{"formula": "Al0.46In0.54As (film, MOVPE, from self-consistent Schrodinger-Poisson analysis, with InP, Al0.46In0.54As's edge is higher, 300 K)", "source": "measured", "size of the conduction band offset [meV]": 349}
{"formula": "In0.69Ga0.31As (strained InGaAs on InP, with InP)", "source": "measured", "size of the conduction band offset [meV]": 315}